Reported measurements

Measurements on C (diamond, 173 K) yield a linear thermal expansion coefficient of 0.4 10⁻⁶/K.
Measurements on ZrO2 yield a linear thermal expansion coefficient of 5.6 10⁻⁶/K.
By experiment, one obtains for La (averaged over directions, 300 K) a linear thermal expansion coefficient of 5 10⁻⁶/K.
Measurements on Zr2P2O9 (along c, 298 to 873 K) yield a linear thermal expansion coefficient of 6.4 10⁻⁶/K.
Measurements on Al2O3 (R-3c, ruby, Cr3+-doped laser crystal, along c) yield a linear thermal expansion coefficient of 7.2 10⁻⁶/K.
Measurements on SiO2 (amorphous, average of literature values, 293 K) yield a linear thermal expansion coefficient of 0.41 10⁻⁶/K.
By experiment, one obtains for Th (induction melted, 298 K) a linear thermal expansion coefficient of 12 10⁻⁶/K.
Measurements on Yb yield a linear thermal expansion coefficient of 25 10⁻⁶/K.